compound	Curie temperature (lab-measured) [°C]
Mg1.1333Fe1.8V0.0667O4 (Fd-3m, ceramic, spinel, quenched from 900 C)	274
Ni0.36Zn0.64Fe2O4 (ceramic)	150